Experimental results

As measured, La (293 K) is found to have a heat capacity of 27.9 J/(mol K). As measured, PbF2 (cubic, 282 K) is found to have a heat capacity of 73.8 J/(mol K).